{"formula": "Fe3O4 (at 589 nm, magnetite)", "source": "measured", "reflectance [%]": 21}
{"formula": "Cr (at 750 nm, commercial crystalline Cr or Cr layers on polished steel, approximate)", "source": "measured", "reflectance [%]": 63}
{"formula": "CuGaS2 (I-42d, at 400 nm, gallite, natural mineral)", "source": "measured", "reflectance [%]": 22}
{"formula": "RhNiAs (P4/nmm, at 650 nm, zaccariniite, Cu2Sb type, R1, natural grain)", "source": "measured", "reflectance [%]": 56.6}